Experiment gives KFe3(SO4)2(OH)6 (jarosite, for Fe, 4.2 K) a hyperfine field of 49 T.